Measured properties

Task: give the experimental result for ThO2 (cubic, 298 K).
Answer: elastic constant C12 106 GPa

Q: What elastic constant C12 has been measured for Au (Fm-3m, fcc, 800 K)?
A: 150.5 GPa.

Task: give the experimental result for TiO2 (P42/mnm, rutile, 298 K).
Answer: elastic constant C12 177 GPa

Task: give the experimental result for Y3Al5O12 (garnet, 300 K).
Answer: elastic constant C12 111.2 GPa

Q: What elastic constant C12 has been measured for KCN (cubic, 298 K)?
A: 11.8 GPa.

Q: What elastic constant C12 has been measured for NaI (Fm-3m, NaCl structure, adiabatic, 4.2 K)?
A: 7.98 GPa.

Q: What elastic constant C12 has been measured for NH4Cl (solid, 300 K)?
A: 8.8 GPa.

Task: give the experimental result for Co2SiO4 (olivine, 298 K).
Answer: elastic constant C12 102 GPa

Q: What elastic constant C12 has been measured for In (adiabatic, 298 K)?
A: 40.1 GPa.

Q: What elastic constant C12 has been measured for LiF (Fm-3m, NaCl type, 298 K)?
A: 47.67 GPa.

Q: What elastic constant C12 has been measured for GaSb (zincblende, 300 K)?
A: 40.2 GPa.

Task: give the experimental result for Ni2MnGa (Fm-3m, L2_1 austenite, near-stoichiometric, 300 K).
Answer: elastic constant C12 92 GPa

Task: give the experimental result for C (Fd-3m, diamond, 72.9 K).
Answer: elastic constant C12 125 GPa

Q: What elastic constant C12 has been measured for NH4Cl (solid, 210 K)?
A: 13.83 GPa.

Q: What elastic constant C12 has been measured for ZnS (hexagonal, constant electric field)?
A: 69.2 GPa.

Task: give the experimental result for Zr (P63/mmc, hcp, 298 K).
Answer: elastic constant C12 72.8 GPa

Q: What elastic constant C12 has been measured for Mg2SiO4 (forsterite (olivine))?
A: 66.3 GPa.

Task: give the experimental result for Na0.44Ca0.56Al1.56Si2.44O8 (plagioclase).
Answer: elastic constant C12 52.1 GPa

Task: give the experimental result for KCl (Fm-3m, NaCl type, adiabatic, 298 K).
Answer: elastic constant C12 7.11 GPa

Q: What elastic constant C12 has been measured for RbBr (80 K)?
A: 4.74 GPa.

Q: What elastic constant C12 has been measured for SrTiO3 (cubic)?
A: 105 GPa.

Q: What elastic constant C12 has been measured for Bi (trigonal, adiabatic, 298 K)?
A: 24.9 GPa.

Q: What elastic constant C12 has been measured for KAlSi3O8 (microcline, treated as monoclinic, 298 K)?
A: 45 GPa.

Task: give the experimental result for Mo.
Answer: elastic constant C12 167 GPa